Laboratory data

SiC (3C, 300 K) by measurement -> hole mobility 0.004 m²/(V s)
Mg2Ge (300 K) by measurement -> hole mobility 0.007 m²/(V s)
AlAs (F-43m, zincblende, 298 K) by measurement -> hole mobility 0.02 m²/(V s)
PbS (galena, intrinsic, approximate, 300 K) by measurement -> hole mobility 0.07 m²/(V s)
Ge (300 K) by measurement -> hole mobility 0.182 m²/(V s)
Si (pure, 300 K) by measurement -> hole mobility 0.045 m²/(V s)
HgTe (300 K) by measurement -> hole mobility 0.04 m²/(V s)
Bi (from galvanomagnetic data, in the basal plane, 80 K) by measurement -> hole mobility 12.4 m²/(V s)
Ge (intrinsic, 293 K) by measurement -> hole mobility 0.23 m²/(V s)